Experimental results

Fe0.2Pd0.8 (polycrystal, for Pd, 1373 to 1523 K) by measurement -> activation energy of diffusion 64.8 kcal/mol
Nb0.0226Zr0.9774 (polycrystal, for Nb, 1173 to 1433 K) by measurement -> activation energy of diffusion 38.8 kcal/mol
Ti (Im-3m, β (bcc), high-temperature range of non-Arrhenius data, single-process fit, for Mo, 1673 to 1923 K) by measurement -> activation energy of diffusion 47 kcal/mol
Pb0.8Tl0.2 (for Tl, 480 to 598 K) by measurement -> activation energy of diffusion 23.78 kcal/mol
Ca0.15Zr0.85O1.85 (Ca-stabilized, 15 mol% CaO, for O, 973 to 1373 K) by measurement -> activation energy of diffusion 28.1 kcal/mol
Cu0.754Pt0.246 (for Cu, 1220 to 1369 K) by measurement -> activation energy of diffusion 54.7 kcal/mol
Ti0.976Fe0.024 (β, for Fe, 1273 to 1573 K) by measurement -> activation energy of diffusion 41.2 kcal/mol
Fe (Fm-3m, polycrystal, γ, for Be, 1373 to 1623 K) by measurement -> activation energy of diffusion 57.6 kcal/mol